Values from experiment

In the laboratory, RhF3 (R32, for Rh-F) shows a bond length of 2 Å.
According to lab measurements, YBa2Cu3O6 (P4/mmm, ceramic, tetragonal, Y-O(2), for Y-O, 298 K) has a bond length of 2.4 Å.
According to lab measurements, Dy6C2OI9 (P6/m, shortest of several distances, for Dy-Dy, 293 K) has a bond length of 3.2 Å.
In the laboratory, Sb2S3 (Pnma, stibnite, three-coordinate Sb, shortest, for Sb-S) shows a bond length of 2.5 Å.
According to lab measurements, K (for K-K, 78 K) has a bond length of 4.5 Å.
According to lab measurements, NaCrSi2O6 (ureyite (clinopyroxene), mean of 4 bonds, T site, for Si-O) has a bond length of 1.6 Å.
According to lab measurements, Y2O3 (cubic, Y on C2 site, shortest bond, for Y-O) has a bond length of 2.2 Å.
According to lab measurements, Al2O3 (corundum (ruby), average metal-oxygen distance, for Al-O) has a bond length of 1.9 Å.
According to lab measurements, Y3Al5O12 (Ia-3d, garnet, tetrahedral Al site, for Al-O) has a bond length of 1.8 Å.
In the laboratory, AgCuSe (orthorhombic, for Ag-Se) shows a bond length of 2.7 Å.
In the laboratory, Li6CoO4 (P42/nmc, for Co-O) shows a bond length of 2 Å.
According to lab measurements, PdPu (Pnma, FeB type, for Pd-Pd) has a bond length of 2.9 Å.
According to lab measurements, CoCl2 (CdX2 type (layered), for Co-Cl) has a bond length of 2.5 Å.
According to lab measurements, Ce(CrO4)2(H2O)2 (O bound to Ce, one of three distances, for Cr-O) has a bond length of 1.6 Å.
In the laboratory, OsS2 (Pa-3, pyrite type, for Os-S) shows a bond length of 2.4 Å.
In the laboratory, BaCl2 (Fm-3m, fluorite, for Ba-Cl) shows a bond length of 3.2 Å.